## Sn (β, white, 298 K)
Experimental results
heat capacity: 27 J/(mol K)

## Cu (commercial purity, 293 K)
Experimental results
heat capacity: 24 J/(mol K)

## Al (approximate value, 294 K)
Experimental results
heat capacity: 25 J/(mol K)

## CaFe2O4 (300 K)
Experimental results
heat capacity: 153 J/(mol K)

## TiO2 (I41/amd, anatase)
Experimental results
heat capacity: 59 J/(mol K)

## Sn (β (white), 298 K)
Experimental results
heat capacity: 27 J/(mol K)

## Ca (mean over range, 273 to 373 K)
Experimental results
heat capacity: 25 J/(mol K)

## CaMgSi2O6 (diopside, 298 K)
Experimental results
heat capacity: 156 J/(mol K)

## AlBr3 (298 K)
Experimental results
heat capacity: 101 J/(mol K)

## SiO2 (amorphous, silica glass, 296 K)
Experimental results
heat capacity: 44 J/(mol K)

## Pt (298 K)
Experimental results
heat capacity: 27 J/(mol K)

## KNO3 (291 K)
Experimental results
heat capacity: 93 J/(mol K)

## Au (mean over range, 273 to 373 K)
Experimental results
heat capacity: 26 J/(mol K)

## Pb (mean over range, 273 to 373 K)
Experimental results
heat capacity: 26 J/(mol K)

## C (diamond, type IIa, 293 K)
Experimental results
heat capacity: 6.1 J/(mol K)

## CaF2 (Fm-3m, fluorite)
Experimental results
heat capacity: 63 J/(mol K)